Measured properties

Experiments find that Si (approximate, with SiO2, Si's edge is higher) has a size of the valence band offset of 4.6 eV.